Measured properties

When SiO2 (cristobalite, 298 K) is measured, the standard entropy is 43.4 J/(mol K).
When PdTe (hexagonal, 298 K) is measured, the standard entropy is 89.6 J/(mol K).
When H2SiO3 (298.15 K) is measured, the standard entropy is 130.01 J/(mol K).
Researchers measured CuF2(H2O)2 (298.15 K) and found that its standard entropy is 151 J/(mol K).